Measured properties

In the laboratory, MoS2Eu0.74(NH3)2.1 shows a unit cell of a = 3.2 Å. According to lab measurements, Ac2O3 (P-3m1, La2O3 type) has a unit cell of a = 4.08 Å, c = 6.3 Å. According to lab measurements, Zr (hcp, 298 K) has a unit cell of a = 3.231 Å, c = 5.148 Å. In the laboratory, NaFe4(PO4)3 (R-3, galileiite) shows a unit cell of a = 14.98 Å, c = 41.66 Å. According to lab measurements, Hg14P14Pt72 (P4/mmm, powder, AsPd5Tl type) has a unit cell of a = 3.925 Å, c = 7.082 Å. In the laboratory, Fe (γ, fcc, high-temperature phase) shows a unit cell of a = 3.654 Å. According to lab measurements, Cs2KNdF7 (cubic, (NH4)3ZrF7 type) has a unit cell of a = 9.605 Å. According to lab measurements, Na2Mg(SO4)2(H2O)4 (bloedite) has a unit cell of a = 11.135 Å, b = 8.248 Å, c = 5.542 Å. In the laboratory, GaN (P63mc, wurtzite, relaxed, strain-free) shows a unit cell of c = 5.185 Å. In the laboratory, Pr1.1Sc2.9(BO3)4 (composition is that of the growth charge) shows a unit cell of a = 7.714 Å, b = 9.835 Å, c = 12.032 Å. In the laboratory, TbNiIn (P-62m, Fe2P type) shows a unit cell of a = 7.472 Å, c = 3.776 Å. In the laboratory, Fe (Fm-3m, γ (fcc), 1185 K) shows a unit cell of a = 3.64 Å.